compound & method & bulk modulus [GPa] \\
\hline
SmS & experiment & 50.3 \\
GeO2 (P42/mnm, argutite (rutile structure), isothermal, pressure derivative assumed 4) & experiment & 265 \\